Laboratory data

compound & method & band gap [eV] \\
\hline
Bi2S3 (film, indirect, electrodeposited film) & experiment & 1.25 \\
InP (0 K value from Varshni fit to temperature dependence, 0 K) & experiment & 1.42 \\